compound, source, breakdown field [MV/cm]
"GaN (P63mc, wurtzite)", experimental, 3.3
"KCl (optical-frequency field, bulk, uncertain up to 50%)", experimental, 5.9
"Y2O3 (film, reactively sputtered, 100-200 nm thick)", experimental, 3.56
"SiO2 (amorphous, film, deposited film, N2O flow 120 sccm, at 1 mA/cm2)", experimental, 8.2